Measured properties

Experiments find that Nb (673 K) has a resistivity of 31 μΩ cm.
Experiment gives TiB2 (39 and 59 deg to growth axis, 5 cm crystal, 298 K) a resistivity of 6.6 μΩ cm.
Experiment gives Rb (291 K) a resistivity of 12 μΩ cm.
Experiment gives Au (conductivity, 298 K) a resistivity of 2.2 μΩ cm.
Experiment gives Ni12P5 (293 K) a resistivity of 61.5 μΩ cm.
Experiments find that Fe0.737Si0.166Al0.097 (sendust, 9.6 wt% Si, 5.4 wt% Al) has a resistivity of 80 μΩ cm.
Experiments find that Sn (heading says room temperature, text says near 0 C, in the basal plane) has a resistivity of 9.1 μΩ cm.
Experiment gives Ag (99.999% pure or purer, bulk, total resistivity, 273.15 K) a resistivity of 1.467 μΩ cm.
Experiments find that Cu0.706Zn0.294 (polycrystal, 350 K) has a resistivity of 6.67 μΩ cm.
Experiment gives Sb (293 K) a resistivity of 41.3 μΩ cm.
Experiment gives Nd (hexagonal, 300 K) a resistivity of 64.1 μΩ cm.
Experiments find that Ag (given as conductivity, 298 K) has a resistivity of 1.59 μΩ cm.